{"formula": "Ag0.17Au0.83 (for Ag, 903 to 1283 K)", "source": "measured", "activation energy of diffusion [kJ/mol]": 171.2}
{"formula": "Al0.413Ni0.587 (polycrystal, for Ni, 1273 to 1623 K)", "source": "measured", "activation energy of diffusion [kJ/mol]": 250.4}
{"formula": "Al2O3 (α, undoped, lattice diffusion, for O)", "source": "measured", "activation energy of diffusion [kJ/mol]": 630}
{"formula": "Nb0.05Zr0.90Mo0.05 (polycrystal, for Zr, 1473 to 1773 K)", "source": "measured", "activation energy of diffusion [kJ/mol]": 207.2}
{"formula": "Zr (β, for Cr, 1187 to 1513 K)", "source": "measured", "activation energy of diffusion [kJ/mol]": 142}
{"formula": "Fe0.907O (wustite, at constant composition (fixed defect concentration), for Fe)", "source": "measured", "activation energy of diffusion [kJ/mol]": 124.35}
{"formula": "Cu2O (oxygen pressure 0.1 Torr, for Cu, 1073 to 1323 K)", "source": "measured", "activation energy of diffusion [kJ/mol]": 151}
{"formula": "NiAl (self-diffusion, Ni-50Al, for Ni)", "source": "measured", "activation energy of diffusion [kJ/mol]": 305}
{"formula": "Cu (for Sb, 873 to 1273 K)", "source": "measured", "activation energy of diffusion [kJ/mol]": 176}
{"formula": "Na (bcc, divacancy term of two-exponential fit, for Na)", "source": "measured", "activation energy of diffusion [kJ/mol]": 44}
{"formula": "Ni3Al (Pm-3m, L1_2, for Ge)", "source": "measured", "activation energy of diffusion [kJ/mol]": 379}
{"formula": "Fe (Im-3m, polycrystal, α, ferromagnetic, for Ag, 973 to 1033 K)", "source": "measured", "activation energy of diffusion [kJ/mol]": 278}
{"formula": "W0.933Re0.067 (for C, 1773 to 2073 K)", "source": "measured", "activation energy of diffusion [kJ/mol]": 151.1}
{"formula": "Fe (for Cr, 1048 to 1148 K)", "source": "measured", "activation energy of diffusion [kJ/mol]": 240.7}
{"formula": "Ti (β, low-temperature term of two-exponential fit, for Sn, 1230 to 1870 K)", "source": "measured", "activation energy of diffusion [kJ/mol]": 132}
{"formula": "Ti (P63/mmc, α, for Ti)", "source": "measured", "activation energy of diffusion [kJ/mol]": 303}
{"formula": "NaCl (for Br, 770 to 920 K)", "source": "measured", "activation energy of diffusion [kJ/mol]": 187}
{"formula": "Fe (α, for N)", "source": "measured", "activation energy of diffusion [kJ/mol]": 75}
{"formula": "Cu (fcc, for Al)", "source": "measured", "activation energy of diffusion [kJ/mol]": 179.74}
{"formula": "Ni3Al (for Ni)", "source": "measured", "activation energy of diffusion [kJ/mol]": 302}
{"formula": "Ti (β, high-temperature term of two-exponential fit, for Nb, 1270 to 1900 K)", "source": "measured", "activation energy of diffusion [kJ/mol]": 291}
{"formula": "Ti (Im-3m, β (bcc), for N)", "source": "measured", "activation energy of diffusion [kJ/mol]": 141.4}
{"formula": "Mo (Im-3m, bcc, for N)", "source": "measured", "activation energy of diffusion [kJ/mol]": 109}
{"formula": "CdAu (for Au, 573 to 863 K)", "source": "measured", "activation energy of diffusion [kJ/mol]": 117}
{"formula": "NiO (representative literature value, for Ni)", "source": "measured", "activation energy of diffusion [kJ/mol]": 251}
{"formula": "Fe (bcc, for C)", "source": "measured", "activation energy of diffusion [kJ/mol]": 87.4}
{"formula": "SiO2 (amorphous, network oxygen, not molecular O2, for O, 1473 to 1673 K)", "source": "measured", "activation energy of diffusion [kJ/mol]": 453}
{"formula": "NaCl (for Cl, 903 to 1073 K)", "source": "measured", "activation energy of diffusion [kJ/mol]": 215}
{"formula": "Au (fcc, for Au)", "source": "measured", "activation energy of diffusion [kJ/mol]": 174.5}
{"formula": "Fe (Im-3m, α, for N)", "source": "measured", "activation energy of diffusion [kJ/mol]": 72}
{"formula": "Ag (for Hg, 926 to 1122 K)", "source": "measured", "activation energy of diffusion [kJ/mol]": 159.5}
{"formula": "Cu (for Cu)", "source": "measured", "activation energy of diffusion [kJ/mol]": 200.83}